compound & method & density [g/cm³] \\
\hline
AgMg (beta', 550 K) & experiment & 5.936 \\